Experimental results

Pu (δ', phase stable 451-478 C) by measurement -> density 16 g/cm³
Mn (bcc, 293 K) by measurement -> density 7.44 g/cm³
Li3PO4(H2O)12 (trigonal) by measurement -> density 1.645 g/cm³
SO2(NH2)2 (Fdd2) by measurement -> density 1.807 g/cm³
Mg(OH)2 (brucite) by measurement -> density 2.36 g/cm³
MnO2 (P42/mnm, pyrolusite, from X-ray cell) by measurement -> density 5.189 g/cm³
IrAs3 (skutterudite) by measurement -> density 9.12 g/cm³
PbCl(OH) (C2/m, paralaurionite, calculated from lattice constants) by measurement -> density 6.28 g/cm³
Sc2(SO4)3 (sample not very pure, 296 K) by measurement -> density 2.605 g/cm³
BaTi5O11 (monoclinic, calculated from X-ray cell) by measurement -> density 4.58 g/cm³
CsPrGeS4 (orthorhombic, calculated from X-ray cell) by measurement -> density 3.984 g/cm³
Si3N4 (ceramic, >99% purity) by measurement -> density 3.18 g/cm³